{"formula": "Ni0.779Fe0.149Cu0.047Mo0.025 (4Mo-5Cu-77Ni-Fe wt%)", "source": "experimental", "saturation magnetisation [T]": 0.8}
{"formula": "Ni (rounded value)", "source": "experimental", "saturation magnetisation [T]": 0.628}
{"formula": "Fe (Im-3m, film, bcc, typical value, sputtered)", "source": "experimental", "saturation magnetisation [T]": 2.011}
{"formula": "Gd3Fe5O12 (Ia-3d, garnet, near compensation point at 15 C, 298 K)", "source": "experimental", "saturation magnetisation [T]": 0.01}
{"formula": "Eu1Yb2Fe4.6Ga0.4O12 (Ia-3d, film, garnet, 298 K)", "source": "experimental", "saturation magnetisation [T]": 0.0663}
{"formula": "Ni0.488Fe0.512 (50 wt% Ni, saturation induction, approximate, 298 K)", "source": "experimental", "saturation magnetisation [T]": 1.6}
{"formula": "Co67.0Gd10.5Mo14.5Ar8.0 (amorphous, film, ferrimagnetic, RF bias sputtered, 298 K)", "source": "experimental", "saturation magnetisation [T]": 0.034}
{"formula": "Ba3CoZn0.5Fe24.5O41 (Z-type hexagonal ferrite, 293 K)", "source": "experimental", "saturation magnetisation [T]": 0.364}